- FeNb3Se6 (P63/mmc, powder, Co1/4NbSe2 type): unit cell (measured) c = 12.671 Å
- Cu0.1Mg0.9O (powder): unit cell (measured) a = 4.215 Å
- SmCo12B6 (R-3m, SrNi12B6 type, 298 K): unit cell (measured) a = 9.432 Å
- BaFeO3 (R-3c, trigonal): unit cell (measured) a = 5.691 Å, c = 28.01 Å
- Cu2NiGeS4 (orthorhombic): unit cell (measured) b = 5.263 Å
- CuInSnSe4 (tetragonal): unit cell (measured) c = 11.4 Å
- UO3 (Pm-3m, ReO3 type, unstable phase): unit cell (measured) a = 4.156 Å
- Al13Co4 (τ2-Al13Co4, primitive monoclinic): unit cell (measured) a = 39.84 Å, b = 8.148 Å, c = 32.23 Å
- K0.82Rb0.18Cl (powder): unit cell (measured) a = 6.346 Å
- YBa2Cu3O6.2 (powder): unit cell (measured) a = 3.858 Å, b = 3.87 Å, c = 11.748 Å
- UBe12.97Al0.03: unit cell (measured) a = 10.257 Å
- (H3AsO4)2(H2O): unit cell (measured) a = 7.6 Å, b = 13.29 Å, c = 8.24 Å